Task: give the experimental result for Fe3S4 (greigite, both sextets, for Fe, 298 K).
Answer: hyperfine field 31 T

Q: What hyperfine field has been measured for GdCo11.8Fe0.2B6 (18h site, sextet h1, for Fe, 4.2 K)?
A: 15 T.

Q: What hyperfine field has been measured for Fe3O4 (powder, magnetite, sextet 2, natural mineral in ore, for Fe, 298 K)?
A: 48 T.

Q: What hyperfine field has been measured for BaFe12O19 (powder, 4f1 site, for Fe, 298 K)?
A: 49 T.

Task: give the experimental result for Pr2Fe17 (R-3m, Th2Zn17 type, 6c site, for Fe, 225 K).
Answer: hyperfine field 26 T

Q: What hyperfine field has been measured for Fe3O4 (magnetite, tetrahedral A site, Fe(III), for Fe, 298 K)?
A: 49 T.

Q: What hyperfine field has been measured for Gd3Fe5O12 (polycrystal, garnet, tetrahedral d site, for Fe, 300 K)?
A: 40 T.

Task: give the experimental result for Fe3O4 (powder, magnetite, A site, nearly stoichiometric, formed in oxidized basalt, for Fe).
Answer: hyperfine field 48 T

Task: give the experimental result for Fe23Zr6 (Fm-3m, Fe2 site (24d), for Fe, 298 K).
Answer: hyperfine field 17 T

Q: What hyperfine field has been measured for Gd2Fe14B (4c site, for Fe, 298 K)?
A: 26 T.

Task: give the experimental result for Fe5Si3 (site d, component in multiphase sample, possibly amorphous, for Fe).
Answer: hyperfine field 12 T